{"formula": "Si2N2O (ceramic, orthorhombic, sintered with Li2O additive)", "source": "measured", "static permittivity": 6.1}
{"formula": "BaSm0.5Nb0.5O3 (ceramic, at microwave frequency)", "source": "measured", "static permittivity": 43}
{"formula": "LaAlO3 (microwave, isotropic)", "source": "measured", "static permittivity": 23.4}
{"formula": "AlN (2H)", "source": "measured", "static permittivity": 8.5}
{"formula": "LiNbO3 (unclamped, along a)", "source": "measured", "static permittivity": 78}
{"formula": "PbZr0.52Ti0.48O3 (ceramic, doped 0.6 mol% Nb, sintered density 7.51 g/cm3)", "source": "measured", "static permittivity": 1490}
{"formula": "Ba3CaTa2O9 (ceramic, perovskite, microwave frequency)", "source": "measured", "static permittivity": 30}
{"formula": "Pb0.4Ca0.6(Mg0.3333Nb0.6667)0.97Sn0.03O3 (ceramic, at 5 GHz)", "source": "measured", "static permittivity": 63}
{"formula": "BeO (ceramic, at 300 MHz, 99% BeO, 2.9 g/cm3, 298 K)", "source": "measured", "static permittivity": 5.7}
{"formula": "SiO2 (amorphous, fused quartz, 300 K)", "source": "measured", "static permittivity": 3.8}
{"formula": "PbTiO3 (perovskite, 298 K)", "source": "measured", "static permittivity": 150}
{"formula": "SiO2 (amorphous, fused quartz, typical approximate value)", "source": "measured", "static permittivity": 3.5}
{"formula": "Bi4(SiO4)3 (ceramic, sintered at 900 °C, loss given at 15 GHz)", "source": "measured", "static permittivity": 13.3}
{"formula": "Ca2B6O11(H2O)5 (colemanite, approximate value, along a, 253 to 293 K)", "source": "measured", "static permittivity": 20}
{"formula": "Ba3La3Ti4NbO18 (ceramic, at 5.18 GHz)", "source": "measured", "static permittivity": 47.4}
{"formula": "(NH4)2BeF4 (at 100 kHz, along c, 293 K)", "source": "measured", "static permittivity": 9.2}
{"formula": "SiO2 (quartz, radio frequency, natural, Naegi, along c)", "source": "measured", "static permittivity": 4.27}
{"formula": "Pb(Fe0.5Nb0.5)O3 (rhombohedral, along polar axis, 300 K)", "source": "measured", "static permittivity": 2000}
{"formula": "Ni(NH4)2(SO4)2(H2O)6 (third principal value, monoclinic crystal)", "source": "measured", "static permittivity": 5.08}
{"formula": "SiO (film, evaporated, 298 K)", "source": "measured", "static permittivity": 6}
{"formula": "LiBr (Fm-3m, rock salt)", "source": "measured", "static permittivity": 13.33}
{"formula": "BeO (alpha, 300 K)", "source": "measured", "static permittivity": 7.66}
{"formula": "BN (ceramic, ceramic of density 2.0 g/cm3, 773 K)", "source": "measured", "static permittivity": 4.6}
{"formula": "PbNi0.01W0.01Mn0.0233Nb0.0467Zr0.4641Ti0.4459O3 (ceramic, poled, free (constant stress), along poling axis, with 0.5 wt% PbO, 0.3 wt% Fe2O3 and 0.25 wt% CeO2 added)", "source": "measured", "static permittivity": 1437}
{"formula": "CuNb2O6 (ceramic, microwave frequency)", "source": "measured", "static permittivity": 17.1}
{"formula": "Co(NH4)2(SO4)2(H2O)6 (second principal value, monoclinic crystal)", "source": "measured", "static permittivity": 5.78}
{"formula": "La3Ga5SiO14 (langasite, along c)", "source": "measured", "static permittivity": 50}
{"formula": "Ba4Sm9.3333Ti18O54 (ceramic, microwave frequency)", "source": "measured", "static permittivity": 80.96}
{"formula": "(Pb0.7Ca0.3)0.5La0.5(Mg0.5Nb0.5)O3 (ceramic, at microwave frequency)", "source": "measured", "static permittivity": 50}
{"formula": "PbMg0.2167Nb0.4333Ti0.35O3 (ceramic, perovskite, at 1 kHz, sintered at 1100 C, 97-99% dense, 298 K)", "source": "measured", "static permittivity": 8050}
{"formula": "ZnO (along Y)", "source": "measured", "static permittivity": 8.3}
{"formula": "Lu2O3 (film, ALD film)", "source": "measured", "static permittivity": 12}